By experiment, one obtains for FeF2 (P42/mnm, rutile) a unit cell of a = 4.7 Å, c = 3.3 Å.

Measurements on MnCoVAl (Fm-3m, polycrystal, L2_1 Heusler, annealed, 298 K) yield a unit cell of a = 5.8 Å.

By experiment, one obtains for ThGe2 (I41/amd, α, Cc (ThSi2 type)) a unit cell of a = 4.133 Å, c = 14.202 Å.

By experiment, one obtains for AlBr3 (AlBr3 type, monoclinic) a unit cell of a = 7.41 Å.

Measurements on YBa2Cu3O6.58 (orthorhombic) yield a unit cell of a = 3.825 Å, b = 3.879 Å, c = 11.699 Å.

By experiment, one obtains for Ni50.6Mn28.8Ga20.6 (polycrystal, 7M martensite, as-spun fibre, 263 K) a unit cell of a = 4.26 Å, b = 5.5 Å, c = 42.49 Å.

By experiment, one obtains for Cu3Zr2F14(H2O)16 (monoclinic) a unit cell of a = 10.395 Å, b = 10.135 Å, c = 10.998 Å.

Measurements on Ni0.78Fe2.20O4 (Fd-3m, spinel) yield a unit cell of a = 8.349 Å.

By experiment, one obtains for BaCe0.9Eu0.1O2.95 (polycrystal, orthorhombic perovskite, Pmcn) a unit cell of a = 8.781 Å, b = 6.25 Å, c = 6.228 Å.

Measurements on GdCo3.5Al1.5 yield a unit cell of a = 5.04 Å, c = 4.06 Å.

Measurements on LiBi3O4Cl2 (I4/mmm, LiBi3O4Cl2 type) yield a unit cell of a = 3.848 Å, c = 12.05 Å.

Measurements on LiPr9(SiO4)6O2 (P63/m, powder, apatite) yield a unit cell of a = 9.575 Å, c = 7.04 Å.

By experiment, one obtains for RhAsS (pyrite-type derivative, 298 K) a unit cell of a = 5.78 Å.

By experiment, one obtains for GaMn3C (Pm-3m, cubic antiperovskite) a unit cell of a = 3.884 Å.

Measurements on IrSb3 (skutterudite, 298 K) yield a unit cell of a = 9.253 Å.

By experiment, one obtains for GdB12 (Fm-3m, powder, UB12 type) a unit cell of a = 7.524 Å.